Band gap
- As: 0.3 eV
- Cu3AsS4: 1.24 eV